Reported measurements

Experiments find that Au has a vacancy formation energy of 22 kcal/mol.
Experiment gives Al a vacancy formation energy of 15.2 kcal/mol.